| compound | linear thermal expansion coefficient [10⁻⁶/K], measured |
|---|---|
| SiO2 (amorphous, 12 K) | -0.33 |